As measured, Mg0.85Ni0.15O (ceramic, solid solution, corrected to zero porosity, 858.2 K) is found to have a thermal conductivity of 0.048 W/(cm K).
As measured, LiAlSi4O10 (petalite, 357.8 K) is found to have a thermal conductivity of 0.027 W/(cm K).
As measured, TiO2 (P42/mnm, rutile, recommended value, 99.997% pure, in the basal plane, 400 K) is found to have a thermal conductivity of 0.06 W/(cm K).
AgBr (cast rod, 413.2 K) was studied experimentally, and its thermal conductivity equals 0.0071 W/(cm K).
Ag0.9963Au0.0037 (80 K) was studied experimentally, and its thermal conductivity equals 3.5 W/(cm K).
As measured, SiO2 (amorphous) is found to have a thermal conductivity of 0.014 W/(cm K).
As measured, BeO (ceramic, 98% purity, 298 K) is found to have a thermal conductivity of 2.1 W/(cm K).
GaN (film, 6.9e+16 carriers per cm³, n-type, HVPE film on sapphire, 300 K) was studied experimentally, and its thermal conductivity equals 1.9 W/(cm K).